Laboratory data

## V2AlC (MAX phase)
Measured results
unit cell: c = 13.13 Å

## K0.622Na0.378NbO3 (powder, orthorhombic)
Measured results
unit cell: a = 5.643 Å, b = 3.955 Å, c = 5.721 Å

## Co9S8 (cubic)
Measured results
unit cell: a = 9.93 Å

## Tc2Al (I4/mmm, MoSi2 type)
Measured results
unit cell: a = 2.98 Å, c = 9.5 Å

## Cr2As (tetragonal)
Measured results
unit cell: a = 3.62 Å, c = 6.353 Å

## NdFeO3 (orthorhombic orthoferrite)
Measured results
unit cell: a = 5.44 Å, b = 5.57 Å, c = 7.75 Å

## SiO2 (β-quartz)
Measured results
unit cell: a = 5.01 Å, c = 5.446 Å

## CuGe5P3 (F-43m, zinc blende)
Measured results
unit cell: a = 5.49 Å